- BeF2 (α quartz, 298 K): formation enthalpy (experimental) -1026.8 kJ/mol
- B2S3 (298.15 K): formation enthalpy (experimental) -252.2 kJ/mol
- MoO3(H2O)1 (hexagonal, 298 K): formation enthalpy (experimental) -1072 kJ/mol
- Ca(OH)2 (P-3m1, portlandite, 298 K): formation enthalpy (experimental) -986.09 kJ/mol
- ZrO2 (298 K): formation enthalpy (experimental) -1095 kJ/mol
- UO2SO4 (β, 298.15 K): formation enthalpy (experimental) -1845.1 kJ/mol
- CaCl2(NH3): formation enthalpy (experimental) -912 kJ/mol
- Na2BeCl4 (298 K): formation enthalpy (experimental) -1324.2 kJ/mol